Q: What Vickers hardness has been measured for Mg (polycrystal, microhardness, microwave sintered, extruded 25:1 at 350 C)?
A: 37 kgf/mm².

Task: give the experimental result for TiN (cubic).
Answer: Vickers hardness 3000 kgf/mm²

Task: give the experimental result for Zr2Be17 (2.5 kg load, 298 K).
Answer: Vickers hardness 1130 kgf/mm²

Task: give the experimental result for VC (HV1, mean value).
Answer: Vickers hardness 2800 kgf/mm²

Task: give the experimental result for KB5O8(H2O)4 (25 g load, along a).
Answer: Vickers hardness 50 kgf/mm²

Task: give the experimental result for Al2O3 (R-3c, ceramic, α, hot-pressed cutting tool).
Answer: Vickers hardness 1660 kgf/mm²

Task: give the experimental result for MnO (Fm-3m, NaCl type).
Answer: Vickers hardness 252 kgf/mm²

Task: give the experimental result for VC (cubic).
Answer: Vickers hardness 2800 kgf/mm²

Task: give the experimental result for Pt0.949Ir0.051 (annealed).
Answer: Vickers hardness 90 kgf/mm²

Q: What Vickers hardness has been measured for Ni3B (Pnma, Fe3C type)?
A: 1190 kgf/mm².

Task: give the experimental result for TiC (HV10, 10 kgf load).
Answer: Vickers hardness 3200 kgf/mm²

Q: What Vickers hardness has been measured for Al (polycrystal, annealed, 50 kg load)?
A: 25 kgf/mm².

Task: give the experimental result for CrMnFeCoNi (additively manufactured, before laser shock peening).
Answer: Vickers hardness 201 kgf/mm²

Task: give the experimental result for Ni (100 g load, mechanically polished).
Answer: Vickers hardness 103 kgf/mm²

Task: give the experimental result for TaN (ϵ).
Answer: Vickers hardness 1110 kgf/mm²

Q: What Vickers hardness has been measured for Cu7Hg6 (R3m, belendorffite, 25 g load)?
A: 125 kgf/mm².

Task: give the experimental result for ZrBe13 (2.5 kg load, 298 K).
Answer: Vickers hardness 1000 kgf/mm²

Task: give the experimental result for GdB6 (cubic).
Answer: Vickers hardness 2360 kgf/mm²

Task: give the experimental result for Mg80Y10Cu10 (amorphous, metallic glass ribbon).
Answer: Vickers hardness 218 kgf/mm²

Q: What Vickers hardness has been measured for VB2 (hexagonal)?
A: 2120 kgf/mm².

Q: What Vickers hardness has been measured for TiN (film, HV10, dense film sputtered at -40 V bias)?
A: 2270 kgf/mm².

Q: What Vickers hardness has been measured for USiO4 (coffinite)?
A: 258 kgf/mm².

Task: give the experimental result for TiN (film, 2 um evaporated coating on steel).
Answer: Vickers hardness 2000 kgf/mm²

Task: give the experimental result for Pd0.953Ru0.047 (fully annealed at 1000 C, quenched, 298 K).
Answer: Vickers hardness 90 kgf/mm²